Values from experiment

compound	transition pressure (lab-measured) [GPa]
TiO2 (P42/mnm, rutile, to high-pressure phase HPP-I, under shock loading, along [100])	13.7
NH4I	0.0549
Na (oP8-MnP type (Na-IV), to incommensurate tI19.3 (Na-V), 298 K)	125
KCl (Fm-3m, B1 (rock-salt), to B2 (CsCl type), 298 K)	2